Values from experiment

Task: give the experimental result for Sb2O3 (amorphous, approximate value).
Answer: optical gap 3.8 eV

Task: give the experimental result for AlSb (film, indirect Tauc exponent, co-sputtered at Al:Sb rate ratio 3:7, annealed at 200 C, Tauc plot).
Answer: optical gap 1.44 eV

Q: What optical gap has been measured for InN (film, direct, a-plane film grown at 470 C, n-type, Burstein-Moss shifted, optical absorption)?
A: 0.81 eV.

Task: give the experimental result for Ge2Sb2Te5 (amorphous, film, doped with 0.5 wt.% In, as-deposited, spectrophotometry and ellipsometry).
Answer: optical gap 0.67 eV

Q: What optical gap has been measured for TiO2 (film, mixed anatase-rutile film, direct-transition plot, pulsed laser deposited at 700 C, UV-vis Tauc plot)?
A: 3.18 eV.

Task: give the experimental result for C (amorphous, film, a-C, sputtered at 5 W, reflectance and transmittance).
Answer: optical gap 0.74 eV

Task: give the experimental result for GeSe2 (amorphous, approximate, 298 K).
Answer: optical gap 2.24 eV

Q: What optical gap has been measured for SrBi4O7 (powder, indirect-type plot, (F(R)hv)^1/2, diffuse reflectance)?
A: 2.5 eV.

Task: give the experimental result for GaN (film, direct, about, 150 nm sputtered film, optical transmittance).
Answer: optical gap 3.3 eV

Q: What optical gap has been measured for In2O3 (bixbyite, onset of strong direct absorption, not the fundamental gap, optical absorption)?
A: 3.7 eV.

Q: What optical gap has been measured for BiSBr (light polarised E parallel to c, along c)?
A: 1.95 eV.

Task: give the experimental result for Si (amorphous, film, a-Si:H, hydrogenated, undoped, inductive glow discharge, +125 V bias, optical absorption, 298 K).
Answer: optical gap 1.66 eV

Q: What optical gap has been measured for Cu2ZnSiS4 (powder, β, approximate, edge from α/β mixture, diffuse reflectance)?
A: 3.2 eV.

Q: What optical gap has been measured for ZnO (film, Nb-doped, direct, sputtered at 200 C, optical transmittance)?
A: 3.37 eV.

Q: What optical gap has been measured for Y2InSbO7 (Fd-3m, pyrochlore)?
A: 2.62 eV.

Q: What optical gap has been measured for Si0.82H0.18 (amorphous, film, a-Si:H, hydrogenated, 18 at.% H, deposited at room temperature)?
A: 1.81 eV.

Q: What optical gap has been measured for Be0.10Mg0.34Zn0.56O (P63mc, film, wurtzite)?
A: 4.5 eV.

Task: give the experimental result for Sr2MgWO6 (onset of absorption, approximate).
Answer: optical gap 3.6 eV

Q: What optical gap has been measured for HfO2 (film, ellipsometry)?
A: 5.5 eV.

Task: give the experimental result for Ge20Sn10Se55Sb15 (amorphous, film, Tauc plot).
Answer: optical gap 1.38 eV

Q: What optical gap has been measured for SnS (film, indirect, crystalline, vacuum evaporated)?
A: 1.38 eV.

Q: What optical gap has been measured for Cu2O (powder, direct-gap Tauc plot, solvothermal microspheres 300-900 nm, diffuse reflectance Tauc plot)?
A: 1.9 eV.

Task: give the experimental result for BiSeI (light polarised E parallel to c).
Answer: optical gap 1.3 eV

Task: give the experimental result for Eu2O3 (optical).
Answer: optical gap 4.2 eV

Task: give the experimental result for ZnO (P63mc, film, wurtzite, direct, doped 1 at.% Al, sputtered at 150 C, optical absorption).
Answer: optical gap 3.36 eV

Q: What optical gap has been measured for ZnSe (film, cubic, layer in ZnSe/HgS bilayer, optical transmission)?
A: 2.63 eV.

Q: What optical gap has been measured for Nd0.9Pr0.1CrO3 (Pnma, polycrystal, orthorhombic perovskite, direct, Tauc plot, UV-Vis diffuse reflectance)?
A: 3.24 eV.

Task: give the experimental result for Te (amorphous, absorption edge).
Answer: optical gap 0.8 eV

Q: What optical gap has been measured for ZnO (film, undoped, transmittance fit)?
A: 3.34 eV.

Task: give the experimental result for SrGa2O4 (optical absorption).
Answer: optical gap 4.7 eV

Task: give the experimental result for NaCl (approximate onset of absorption edge).
Answer: optical gap 8.0 eV

Q: What optical gap has been measured for ZnFe2O4 (Fd-3m, ceramic, spinel, indirect, partially inverted spinel, diffuse reflectance)?
A: 2.02 eV.